Measured properties

Q: What Néel temperature has been measured for ErPdSn (Pnma, TiNiSi type)?
A: 5.6 K.

Task: give the experimental result for HoBa2Cu3O7 (powder, Ho ordering).
Answer: Néel temperature 0.19 K

Task: give the experimental result for CuMnO2 (C2/m, crednerite).
Answer: Néel temperature 65 K

Task: give the experimental result for MnBi2Te4 (R-3m).
Answer: Néel temperature 25 K

Q: What Néel temperature has been measured for Fe0.83Mn0.17 (hcp)?
A: 240 K.

Q: What Néel temperature has been measured for SmRu2Si2?
A: 7 K.

Task: give the experimental result for Cr1.2Fe0.8O3 (R-3c, corundum).
Answer: Néel temperature 390 K

Q: What Néel temperature has been measured for Tm (onset of longitudinal wave order)?
A: 56 K.

Task: give the experimental result for ZnMnO3 (R-3, ilmenite).
Answer: Néel temperature 18 K

Q: What Néel temperature has been measured for ErMo6S8 (Chevrel)?
A: 0.2 K.

Q: What Néel temperature has been measured for FeSn?
A: 370 K.

Q: What Néel temperature has been measured for Eu3In2P4 (canted antiferromagnet, saturates at about 1 T)?
A: 14.5 K.

Task: give the experimental result for Pr0.6Ca0.4MnO3 (perovskite, CE-type, on cooling).
Answer: Néel temperature 170 K

Task: give the experimental result for KFe3(OH)6(SO4)2 (approximate).
Answer: Néel temperature 60 K

Q: What Néel temperature has been measured for ErFeO3 (orthorhombic distorted perovskite, canted antiferromagnet, printed as Curie temperature)?
A: 641 K.

Task: give the experimental result for CoRh2S4 (Fd-3m, spinel).
Answer: Néel temperature 400 K

Task: give the experimental result for UN.
Answer: Néel temperature 52 K

Q: What Néel temperature has been measured for Er (hexagonal, upper Néel point, longitudinal spin wave to paramagnetic)?
A: 80 K.

Q: What Néel temperature has been measured for FeGe (cubic)?
A: 275.5 K.

Task: give the experimental result for Fe2As.
Answer: Néel temperature 351 K

Task: give the experimental result for CuSeO4(H2O)5.
Answer: Néel temperature 0.045 K

Task: give the experimental result for PrFe2Si2.
Answer: Néel temperature 7.7 K

Q: What Néel temperature has been measured for ErSb?
A: 3.7 K.

Q: What Néel temperature has been measured for BiFeO3?
A: 647 K.

Q: What Néel temperature has been measured for CoCl2?
A: 25 K.

Task: give the experimental result for CuSO4.
Answer: Néel temperature 34.5 K

Q: What Néel temperature has been measured for MnBi2Te4?
A: 25 K.

Task: give the experimental result for K2MnF4.
Answer: Néel temperature 42.14 K

Q: What Néel temperature has been measured for MnS (β, bulk, approximate)?
A: 100 K.

Q: What Néel temperature has been measured for CsMn0.9735Cu0.0265Cl3(H2O)2?
A: 4.4 K.

Q: What Néel temperature has been measured for MnTeO3 (orthorhombic high-pressure form, MnSeO3 type)?
A: 61 K.

Q: What Néel temperature has been measured for (CuBr)Sr2Nb3O10 (P4/mmm, zero field, helical order)?
A: 7.5 K.